- PdO (P42/mmc, 298 K): heat capacity (lab-measured) 31.4 J/(mol K)
- Co (mean over range, 273 to 373 K): heat capacity (lab-measured) 25.64 J/(mol K)
- CdTe (cubic, 300 K): heat capacity (lab-measured) 49.2 J/(mol K)
- NaAlO2 (298 K): heat capacity (lab-measured) 73 J/(mol K)
- InN (P63mc, wurtzite): heat capacity (lab-measured) 41.22 J/(mol K)
- MgAl2O4 (spinel): heat capacity (lab-measured) 116 J/(mol K)
- Zr0.97Y0.06O2.03 (ceramic, 3 mol% Y2O3, 298 K): heat capacity (lab-measured) 60.9 J/(mol K)
- Ag6In4.4Sb61Te28.6 (film, crystalline phase): heat capacity (lab-measured) 2570 J/(mol K)